Experimental results

Researchers measured Cu4Fe5S8 (P222, haycockite, average, for Cu-S) and found that its bond length is 2.32 Å.
When TlCl (Pm-3m, CsCl type, for Tl-Cl) is measured, the bond length is 3.31 Å.